When NaCl (1s, for Na) is measured, the core-level binding energy is 1071.4 eV.

When Au (N5 (4d5/2), for Au) is measured, the core-level binding energy is 334 eV.

When Sm (3d5/2, for Sm) is measured, the core-level binding energy is 1081 eV.

When Cu2S (chalcocite, Cu 2p, Cu(I), for Cu) is measured, the core-level binding energy is 932.7 eV.

Researchers measured Ta (4d5/2, for Ta) and found that its core-level binding energy is 226.9 eV.

Researchers measured NiO (2p3/2, for Ni) and found that its core-level binding energy is 854.6 eV.

When SrO (3d5/2, for Sr) is measured, the core-level binding energy is 135 eV.

When La (4s, for La) is measured, the core-level binding energy is 274 eV.